Cu2MnSnS4 (tetragonal) was studied experimentally, and its density equals 4.38 g/cm³.
Sb (listed as specific gravity) was studied experimentally, and its density equals 6.61 g/cm³.
As measured, BaSO4 (barite, average specific gravity of natural samples) is found to have a density of 4.48 g/cm³.
As measured, Ni (rounded value, 298 K) is found to have a density of 8.9 g/cm³.
Na2BP2O7(OH) (orthorhombic, calculated from X-ray cell) was studied experimentally, and its density equals 2.64 g/cm³.
Mg3B7O13Cl (boracite) was studied experimentally, and its density equals 2.96 g/cm³.
LiAlSi2O6 (spodumene, natural, 298 K) was studied experimentally, and its density equals 3.155 g/cm³.
Pb (99.9% chemical lead, solid at melting point, 598.8 K) was studied experimentally, and its density equals 11.005 g/cm³.
Cu0.706Zn0.294 (composition converted from percent taken as weight) was studied experimentally, and its density equals 8.53 g/cm³.
Co(NH3)6Cl3 (monoclinic, 293 K) was studied experimentally, and its density equals 1.7016 g/cm³.
CuHg2S2I (orthorhombic, calculated from X-ray cell) was studied experimentally, and its density equals 6.89 g/cm³.
As measured, As4S3 (dimorphite (II), synthetic) is found to have a density of 3.6 g/cm³.